Laboratory data

## Ti (at 10600 nm, 298 K)
Measured results
extinction coefficient: 19.4